Experiment gives Ni (dilute solute, about 1% alloy diffusion couple, for Mn) a diffusion prefactor D0 of 7.5 cm²/s.